Laboratory data

## Si (acceptor level, for Au)
Measured results
defect level above the valence band: 0.57 eV

## Ge (acceptor, for Pt)
Measured results
defect level above the valence band: 0.25 eV

## SiC (R3m, 15R, acceptor, for Al)
Measured results
defect level above the valence band: 0.206 eV

## Ge (acceptor, second ionization level (E2), for Zn)
Measured results
defect level above the valence band: 0.09 eV

## GaP (F-43m, zincblende, acceptor, for Co)
Measured results
defect level above the valence band: 0.41 eV

## Al0.76Ga0.24As (acceptor, apparent thermal activation energy for hole emission, T^2-corrected, not corrected for capture cross section, for Fe)
Measured results
defect level above the valence band: 0.72 eV

## Si (irradiated, for interstitial aluminum center)
Measured results
defect level above the valence band: 0.395 eV

## Ge (acceptor, approximate value, for Hg)
Measured results
defect level above the valence band: 0.1 eV

## Ge (acceptor, low concentration, for Fe)
Measured results
defect level above the valence band: 0.34 eV

## Si ((+/0) transition, after 20 MeV Br ion then 110 keV electron irradiation, for interstitial carbon-interstitial oxygen pair)
Measured results
defect level above the valence band: 0.368 eV

## Si (labelled A (hole trap), implanted impurity, for Co)
Measured results
defect level above the valence band: 0.34 eV

## Si (acceptor, for In)
Measured results
defect level above the valence band: 0.156 eV

## GaN (Zn on Ga site, blue luminescence band (2.88 eV), for Zn)
Measured results
defect level above the valence band: 0.4 eV

## CdTe (acceptor, isolated vacancy, undoped p-type, for Cd vacancy)
Measured results
defect level above the valence band: 0.4 eV

## SiC (R3m, 15R, acceptor, one of inequivalent lattice sites, for Al)
Measured results
defect level above the valence band: 0.23 eV

## Si (<100> pair, metastable at room temperature, for Fe-Al pair)
Measured results
defect level above the valence band: 0.13 eV